Values from experiment

By experiment, one obtains for Li2O (298 K) a formation enthalpy of -143 kcal/mol.
By experiment, one obtains for K2SO3 (291 K) a formation enthalpy of -268 kcal/mol.
By experiment, one obtains for P4S5 (298 K) a formation enthalpy of -73 kcal/mol.
Measurements on Na2PtCl6(H2O)6 (298 K) yield a formation enthalpy of -702 kcal/mol.
By experiment, one obtains for NiTi2 (298 K) a formation enthalpy of -20 kcal/mol.
By experiment, one obtains for Be2B (298 K) a formation enthalpy of -17 kcal/mol.
Measurements on PuCl3 (298 K) yield a formation enthalpy of -227 kcal/mol.
Measurements on MgHg4 yield a formation enthalpy of -17 kcal/mol.
By experiment, one obtains for Na2HPO3(H2O)5 (298 K) a formation enthalpy of -684 kcal/mol.
By experiment, one obtains for BiOCl (298 K) a formation enthalpy of -87 kcal/mol.
Measurements on NiSO4 (298 K) yield a formation enthalpy of -214 kcal/mol.
Measurements on Sb2O4 (298 K) yield a formation enthalpy of -213 kcal/mol.
Measurements on Ta12Al17 (298 K) yield a formation enthalpy of -109 kcal/mol.
Measurements on UN1.69 (298 K) yield a formation enthalpy of -94 kcal/mol.
Measurements on LiCl (298 K) yield a formation enthalpy of -98 kcal/mol.
By experiment, one obtains for SiC (α, 298 K) a formation enthalpy of -17 kcal/mol.
Measurements on NaBH4 (298.15 K) yield a formation enthalpy of -45 kcal/mol.
Measurements on LuCl3 (298 K) yield a formation enthalpy of -228 kcal/mol.
Measurements on AlN (298 K) yield a formation enthalpy of -76 kcal/mol.
Measurements on CrB2 (P6/mmm, AlB2 type, 298 K) yield a formation enthalpy of -17 kcal/mol.
Measurements on HgO yield a formation enthalpy of -21 kcal/mol.
By experiment, one obtains for BN (hexagonal, 298 K) a formation enthalpy of -60 kcal/mol.
Measurements on POBr3 (relative to white phosphorus) yield a formation enthalpy of -110 kcal/mol.
Measurements on NiWO4 (298 K) yield a formation enthalpy of -271 kcal/mol.
By experiment, one obtains for CaAl2Si2O8 (anorthite, 298 K) a formation enthalpy of -1010 kcal/mol.
Measurements on Cr3C2 (298 K) yield a formation enthalpy of -23 kcal/mol.
Measurements on CaO (heat of oxidation per mole of metal) yield a formation enthalpy of -152 kcal/mol.
By experiment, one obtains for Na4SiO4 (298 K) a formation enthalpy of -490 kcal/mol.
By experiment, one obtains for KClO3 (298 K) a formation enthalpy of -94 kcal/mol.
By experiment, one obtains for FeS (298 K) a formation enthalpy of -24 kcal/mol.
By experiment, one obtains for CoS (precipitated, 291 K) a formation enthalpy of -22 kcal/mol.
By experiment, one obtains for Sr3(AsO4)2 (precipitated) a formation enthalpy of -761 kcal/mol.